Experimental results

formula & method & reflectance [%] \\
\hline
Al (film, at 300 nm, approximate average) & experiment & 88 \\